Laboratory data

## Ni (300 K)
Experimental results
Seebeck coefficient: -20 μV/K

## Cu2SnTe3 (p-type, metallic, 298 K)
Experimental results
Seebeck coefficient: 6 μV/K